Values from experiment

Task: give the experimental result for GdMn0.8Fe0.2O3 (polycrystal, orthorhombic perovskite).
Answer: unit cell a = 5.32 Å, b = 5.78 Å, c = 7.49 Å

Task: give the experimental result for Gd6Mn23 (Fm-3m, Th6Mn23 type).
Answer: unit cell a = 12.59 Å

Task: give the experimental result for TiGe (orthorhombic).
Answer: unit cell a = 3.81 Å, b = 5.23 Å, c = 6.83 Å

Q: What unit cell has been measured for NiAs2 (marcasite, 298 K)?
A: b = 5.79 Å.

Task: give the experimental result for HoB100.
Answer: unit cell a = 23.44 Å

Task: give the experimental result for K0.5NbO2.5F0.5 (tetragonal bronze, approximate composition).
Answer: unit cell a = 12.64 Å, c = 3.95 Å

Q: What unit cell has been measured for Ba(In0.67W0.33)O3 (ordered perovskite)?
A: a = 8.32 Å.

Task: give the experimental result for Ti4O7 (γ, triclinic cell, 298 K).
Answer: unit cell c = 12.46 Å

Task: give the experimental result for Na2Pd3O4 (orthorhombic).
Answer: unit cell b = 5.47 Å

Task: give the experimental result for RhSn2 (I4/mcm, CuAl2 type (C16), high-temperature modification).
Answer: unit cell a = 6.4 Å, c = 5.64 Å

Task: give the experimental result for FeS2 (Pa-3, pyrite).
Answer: unit cell a = 5.41 Å

Task: give the experimental result for NiNa3P3O10(H2O)12.
Answer: unit cell a = 15.01 Å, b = 9.21 Å, c = 14.71 Å

Task: give the experimental result for YbV2Al20 (Fd-3m, powder, CeCr2Al20 type).
Answer: unit cell a = 14.53 Å

Q: What unit cell has been measured for NiF2 (high-pressure orthorhombic (I))?
A: c = 3.06 Å.

Q: What unit cell has been measured for ScAlZn4O7 (P63/mmc, (1,4)-type)?
A: a = 3.24 Å, c = 32.55 Å.

Q: What unit cell has been measured for Ca(OH)2 (P-3m1)?
A: a = 3.58 Å, c = 4.9 Å.

Task: give the experimental result for Ti0.5Nb0.5S2 (P-3m1).
Answer: unit cell a = 3.39 Å, c = 5.78 Å

Task: give the experimental result for Ba5.37Na0.66Nb8.88Ti1.05O30 (tetragonal).
Answer: unit cell a = 12.52 Å, c = 4.01 Å

Task: give the experimental result for PbZrO3 (orthorhombic, Cm2m setting).
Answer: unit cell a = 5.89 Å, b = 5.9 Å, c = 4.13 Å

Q: What unit cell has been measured for Nb4N3 (tetragonal)?
A: a = 4.38 Å, c = 4.32 Å.

Q: What unit cell has been measured for Dy4B4O11F2 (Gd4B4O11F2 type)?
A: a = 13.49 Å, b = 4.61 Å, c = 13.62 Å.

Task: give the experimental result for Y3.30Mg1.33Si3.36O13 (P63/m, apatite).
Answer: unit cell a = 9.31 Å, c = 6.63 Å

Task: give the experimental result for InP (cubic).
Answer: unit cell a = 5.87 Å

Q: What unit cell has been measured for Li0.89PbVS3 (lithium-intercalated PbVS3, monoclinic)?
A: a = 5.72 Å, b = 5.74 Å, c = 23.9 Å.